Experimental results

By experiment, one obtains for Na3Fe2(PO4)3 (ceramic, monoclinic β-Fe2(SO4)3 type, grain dc conduction, combustion synthesis, for Na) an activation energy of ionic conduction of 0.63 eV. By experiment, one obtains for Ce0.8Sm0.1Ca0.1O1.85 (total conductivity, oxygen content nominal, for O) an activation energy of ionic conduction of 0.65 eV.